Values from experiment

Fe | lab-measured | shear modulus 80.8 GPa
Zn | lab-measured | shear modulus 36 GPa
As2S3 (amorphous, glass) | lab-measured | shear modulus 6.48 GPa
LiF (Fm-3m, rocksalt) | lab-measured | shear modulus 49 GPa
Cu (minimum over crystal directions) | lab-measured | shear modulus 31 GPa
MgSiO3 (perovskite, Voigt-Reuss-Hill aggregate from single-crystal moduli, 295 K) | lab-measured | shear modulus 184.2 GPa
Pb | lab-measured | shear modulus 5.48 GPa
Ti0.75Zr0.25NiSn (polycrystal, half-Heusler, isotropic polycrystal, printed as c44) | lab-measured | shear modulus 70.2 GPa